Measured properties

By experiment, one obtains for Ca4.97Mg0.03(PO4)3OH (powder, apatite, 0.14 wt% Mg, may contain lattice water) a unit cell of a = 9.423 Å, c = 6.876 Å.